MnSeO4 (Cmcm, α, NiSO4 type) by measurement -> density 4.175 g/cm³
Zr (α, hexagonal, α-Zr phase in samples with 0-10 at.% D, 298 K) by measurement -> density 6.51 g/cm³
LiMnCrF6 (trigonal) by measurement -> density 3.698 g/cm³
Th(NO3)4(H2O)5 by measurement -> density 2.8 g/cm³
ZnO2 (Pa-3) by measurement -> density 5.5 g/cm³
Nb by measurement -> density 8.59 g/cm³
KMo5O15(OH)(H2O)2 (P63/m, measured density) by measurement -> density 3.73 g/cm³
KAl(SeO4)2(H2O)12 (alum, 298 K) by measurement -> density 1.986 g/cm³
Cr2S3 (288 to 298 K) by measurement -> density 3.7 g/cm³
Cr7C3 (film, hexagonal) by measurement -> density 6.9 g/cm³
Li1.58Ag0.42ZnSnS4 (orthorhombic) by measurement -> density 3.526 g/cm³
AlNH4(SO4)2(H2O)12 (298 K) by measurement -> density 1.65 g/cm³
Cu5FeS6 (P63/mmc, idaite, measured specific gravity) by measurement -> density 4.2 g/cm³
Sr2TbSbO6 (tetragonal) by measurement -> density 6.48 g/cm³
C (amorphous, film, a-C, pulsed laser deposited, 70-95% sp3) by measurement -> density 2.4 g/cm³
Ni(NH3)6I2 by measurement -> density 2.1 g/cm³
Ni2P (300 K) by measurement -> density 7.33 g/cm³
CuSmPbS3 (orthorhombic, calculated from lattice parameters) by measurement -> density 6.42 g/cm³
Pb0.9La0.1(Zr0.65Ti0.35)0.975O3 (ceramic) by measurement -> density 7.78 g/cm³
Ca10B2Si8O29(H2O)12 (oyelite, measured specific gravity) by measurement -> density 2.62 g/cm³
HBO2 (β, monoclinic) by measurement -> density 2.045 g/cm³
Al2SiO4F2 (topaz, specific gravity, natural stones other than yellow, brown or light red) by measurement -> density 3.56 g/cm³
NaNO3 (given as specific gravity) by measurement -> density 2.267 g/cm³
Se (gray, hexagonal, 293 K) by measurement -> density 4.792 g/cm³
CaMgSi2O6 (C2/c, diopside, 298 K) by measurement -> density 3.275 g/cm³
K2SnF6(H2O) by measurement -> density 3.053 g/cm³
Cu8GeS6 (β, cubic, calculated from X-ray cell) by measurement -> density 5.28 g/cm³
Cu2GeS3 (β, cubic, experimental) by measurement -> density 4.45 g/cm³
Zr(IO3)4 (P4/n, X-ray density) by measurement -> density 4.99 g/cm³
EuOF by measurement -> density 7.37 g/cm³
Tl2CrO4 (Pnma) by measurement -> density 6.94 g/cm³
Si (film, polycrystalline film) by measurement -> density 2.32 g/cm³